Laboratory data

By experiment, one obtains for HfN (298 K) a resistivity of 33 μΩ cm.